Experimental results

Cu (polycrystal, wire) by measurement -> melting point 1080 °C
B4C (whisker) by measurement -> melting point 2430 °C
CsCl by measurement -> melting point 626 °C
BaB2O4 by measurement -> melting point 1100 °C
K (rounded to nearest 10 C) by measurement -> melting point 60 °C
NaHg (incongruent (peritectic)) by measurement -> melting point 212 °C
MoSi2 by measurement -> melting point 1980 °C
Al2O3 (corundum) by measurement -> melting point 2020 °C
CaCl2 by measurement -> melting point 771 °C
K2SO4 by measurement -> melting point 1050 °C
Pb5SeO7 (congruent) by measurement -> melting point 780 °C
LaSrGaO4 (I4/mmm, K2NiF4 type) by measurement -> melting point 1520 °C
Pb2OBr2 (incongruent) by measurement -> melting point 475 °C
LiCl by measurement -> melting point 609 °C
AgI (α (bcc iodine lattice)) by measurement -> melting point 552 °C
SbI3 (trigonal) by measurement -> melting point 167 °C